Na₂Ga₂GeS₆
Band gap: 3.29 eV

La₂NiGe₃
Band gap: 0 eV